Measured properties

Experiment gives SmF3 (Pnma, YF3 type, average over 9 neighbours, for Sm-F) a bond length of 2.39 Å.
Experiment gives FeP4 (orthorhombic high-pressure (p), average over the six metal-P bonds, for Fe-P) a bond length of 2.249 Å.